Experimental results

composition, source, refractive index
"LiNaSO4 (trigonal 3m, in the basal plane)", experimental, 1.5
"Sr2SiO4 (Pnma, at 589 nm, orthorhombic, middle principal value)", experimental, 1.7
"Y2O3 (at 589 nm, C-type)", experimental, 1.9
"CaAl2(Si2Al2)O10(OH)2 (at 589 nm, margarite)", experimental, 1.6
"SiC (at 755 nm, moissanite, in the basal plane)", experimental, 2.6
"Ca4Al2O7(H2O)12 (at 589 nm, middle principal value)", experimental, 1.5
RbClO4 (at 589 nm), experimental, 1.5
"Fe2(SO4)3 (at 589 nm, h, least principal value)", experimental, 1.7
"P (at 589 nm, red, triclinic, middle principal value)", experimental, 3.2
"BeAl2O4 (at 589 nm, chrysoberyl (alexandrite), least principal value)", experimental, 1.8
"Fe5(PO4)4(OH)2(H2O)2 (P2/c, at 589 nm, giniite, least principal value)", experimental, 1.8
"MgCe(NO3)6(H2O)8 (at 589 nm, greatest principal value)", experimental, 1.6
"TiO2 (P42/mnm, rutile, pigment average, visible)", experimental, 2.7
"Ni (film, at 301 nm)", experimental, 2
"Rb2Mg(SO4)2(H2O)6 (at 718 nm, least principal value)", experimental, 1.5
"KBr (at 4000 nm, 298 K)", experimental, 1.5
"InSb (F-43m, zinc blende)", experimental, 4
"AsS (at 575 nm, realgar, middle principal value, 298 K)", experimental, 2.7
"Pb3(PO4)2 (at 589 nm, hexagonal, along c)", experimental, 1.9
"Pt(NH3)2(NO2)2Cl2 (isomer with NH3 trans to NO2, middle principal value)", experimental, 1.8
"CdS (at 619.9 nm, uniaxial (hexagonal) crystal, in the basal plane)", experimental, 2.5
"Si (amorphous, film, annealed; zero-frequency limit, electronic part only, 298 K)", experimental, 3.5
"CrSi2 (film, at 163.1 nm, polycrystalline film)", experimental, 0.95
"Cs2Co(SO4)2(H2O)6 (at 656 nm, middle principal value)", experimental, 1.5